- Th0.95Ce0.05O2 (reduction regime, conductivity varying as pO2^-1/6, includes vacancy formation by Ce reduction, for O): activation energy of ionic conduction (experimental) 2.35 eV
- Li3PS4 (β, for Li): activation energy of ionic conduction (experimental) 0.36 eV
- TlI (polycrystal, α, 436 to 673 K): activation energy of ionic conduction (experimental) 0.63 eV
- NaCl (extrinsic, unassociated cation vacancies, for Na): activation energy of ionic conduction (experimental) 0.68 eV
- Li3N (for Li): activation energy of ionic conduction (experimental) 0.25 eV
- PbF2 (for F): activation energy of ionic conduction (experimental) 0.45 eV
- AgBr (powder, 0.2 um cubic emulsion grains, surface-generated interstitials, for Ag): activation energy of ionic conduction (experimental) 0.39 eV
- NH4Cl (solid, from fit of sigma, 313 to 443 K): activation energy of ionic conduction (experimental) 1.15 eV
- (Na2O)1(Al2O3)11 (beta alumina, stoichiometric, from log(sigma T) vs 1/T, for Na): activation energy of ionic conduction (experimental) 0.62 eV
- KSn2F5 (for F): activation energy of ionic conduction (experimental) 0.55 eV
- Sr8LaNd(PO4)4(SiO4)2F2 (ceramic, apatite, total conductivity, from ln(sigma T), porous sintered pellet, for F, 673 to 1073 K): activation energy of ionic conduction (experimental) 1.1 eV
- HUO2PO4(H2O)4 (proton conduction, hydrated, for H): activation energy of ionic conduction (experimental) 0.35 eV